URuAl has no band gap: it is a metal. What is the band gap of Ta₃Al? It has none, as it is a metal.